Table 9. Energy gap of some solids
Material	E_g (eV)
CeMgZn2	0
copper magnesium tin sulfide (Cu2MgSnS4)	1.6
AgMg	0
HgMg2	0